Values from experiment

SiC0.026N1.30 (amorphous, 293 K) by measurement -> Vickers hardness 28 GPa
Si3N4 (ceramic, 2.5 kg load) by measurement -> Vickers hardness 14 GPa
Ni (HV5, 99.85% purity, after 10 dilatometer heating cycles) by measurement -> Vickers hardness 0.66 GPa
Cu9Al4 (γ, load-independent, from 0.5-49 N load series) by measurement -> Vickers hardness 5.2 GPa
Nd0.01Ce0.08Zr0.91O1.995 (ceramic, tetragonal, 94.9% dense, 0.9 um grains) by measurement -> Vickers hardness 6.5 GPa
WC (polycrystal, nanocrystalline, consolidated mechanically milled powder) by measurement -> Vickers hardness 23 GPa
WC (polycrystal, 50 N load, binder-free, sintered at 1550 K, 180 nm grains) by measurement -> Vickers hardness 17 GPa
SiC (ceramic, densified with 1.65 wt% Al at 2200 C, mixed 4H/6H/15R polytypes, 298 K) by measurement -> Vickers hardness 21 GPa